{"formula": "KHF2 (I4/mcm, tetragonal)", "source": "measured", "density [g/cm³]": 2.4}
{"formula": "Ti45Zr20Be35 (amorphous)", "source": "measured", "density [g/cm³]": 4.6}